Experimental results

| formula | Néel temperature [K], experimental |
|---|---|
| SeNiO3 (Pnma, orthorhombic perovskite) | 98 |
| Co2AlO4 (Fd-3m, spinel, Co2+Co3+AlO4) | 30 |
| Dy3Al5O12 (Ia-3d, garnet) | 2.54 |
| Ce(Pt0.7Pd0.3)6Al3 (polycrystal) | 3.3 |